Experimental results

Q: What Grüneisen parameter has been measured for AgBr (derived from expansion, compressibility and heat capacity)?
A: 2.3.

Task: give the experimental result for RbCl (Fm-3m, rocksalt, low-temperature limit).
Answer: Grüneisen parameter 0

Q: What Grüneisen parameter has been measured for In?
A: 2.4.

Task: give the experimental result for TiO2 (P42/mnm, rutile, thermal, from Hill average bulk modulus, 298 K).
Answer: Grüneisen parameter 1.7

Task: give the experimental result for V2O3 (R-3c, α-Al2O3 type (trigonal), from Hill average bulk modulus, 298 K).
Answer: Grüneisen parameter 1.6

Q: What Grüneisen parameter has been measured for SiO2 (α)?
A: 0.7.

Q: What Grüneisen parameter has been measured for Au?
A: 2.8.

Task: give the experimental result for Zn (derived from tabulated expansion, bulk modulus, density and specific heat).
Answer: Grüneisen parameter 1.9

Task: give the experimental result for Pb (polycrystal, lattice part, low-temperature limit).
Answer: Grüneisen parameter 2.7

Q: What Grüneisen parameter has been measured for Ti?
A: 1.3.

Q: What Grüneisen parameter has been measured for RbBr (Fm-3m, rock-salt, from measured expansion, with interpolated compressibility, 270 K)?
A: 1.4.

Task: give the experimental result for Pb (fcc).
Answer: Grüneisen parameter 2.7